Researchers measured InSb (F-43m, zinc blende) and found that its electron mass is 0.014 m_e. Researchers measured Nd3S4 (298 K) and found that its electron mass is 2.7 m_e. Researchers measured Hg0.91Mn0.09Te (1.7e+16 carriers per cm³, 77 K) and found that its electron mass is 0.0059 m_e. When Ga2O3 (C2/m, β (monoclinic)) is measured, the electron mass is 0.28 m_e.